Q: What heat capacity has been measured for Fe3Al2Si3O12 (garnet, 298 K)?
A: 87 cal/(mol K).